Experimental results

When Bi2O3 (P21/c, α) is measured, the density is 9.4 g/cm³.
Researchers measured Sb (R-3m, antimony, A7 (arsenic type)) and found that its density is 6.7 g/cm³.
When BiOCl (given as specific gravity) is measured, the density is 7.72 g/cm³.
When Mg2SiO4 (γ, ringwoodite, spinel, 298 K) is measured, the density is 3.559 g/cm³.
Researchers measured Mg2.21Fe0.57Ca0.30Al1.80Cr0.12Si3O12 (garnet, 298 K) and found that its density is 3.705 g/cm³.
Researchers measured Y (α, 300 K) and found that its density is 4.5 g/cm³.
When CaWO4 (scheelite, synthetic) is measured, the density is 6.1 g/cm³.
Researchers measured HgS (black) and found that its density is 7.67 g/cm³.
When CaAl2(Si2O7)(OH)2(H2O) (lawsonite, specific gravity) is measured, the density is 3.09 g/cm³.
When Ni (polycrystal, wrought) is measured, the density is 8.9 g/cm³.
When ZrSiO4 (I41/amd, zircon, specific gravity, blue gem) is measured, the density is 4.7 g/cm³.
When Cu(NH3)4(NO3)2 is measured, the density is 1.9125 g/cm³.
Researchers measured UAl3 (theoretical density) and found that its density is 6.8 g/cm³.
When YC2 (tetragonal, theoretical) is measured, the density is 4.53 g/cm³.
Researchers measured Ni (approximate, rounded value) and found that its density is 8.9 g/cm³.
When CsZnErTe3 (orthorhombic, calculated from X-ray cell, 153 K) is measured, the density is 5.916 g/cm³.
When B6As (300 K) is measured, the density is 3.583 g/cm³.
When HfC (Fm-3m, NaCl type, theoretical density) is measured, the density is 12.58 g/cm³.
Researchers measured (NH4)4P4O12 (Cmce, ammonium tetrametaphosphate, directly measured density) and found that its density is 1.79 g/cm³.
When Al11(PO4)9(OH)6(H2O)38 (vashegyite, calculated from cell) is measured, the density is 1.934 g/cm³.
Researchers measured Na4SiO4 and found that its density is 2.65 g/cm³.
Researchers measured O2 (solid, 30 K) and found that its density is 1.512 g/cm³.
Researchers measured PrGaO3 (perovskite, from unit-cell volume) and found that its density is 7.399 g/cm³.
When Cr3Si (Pm-3n, A15) is measured, the density is 6.53 g/cm³.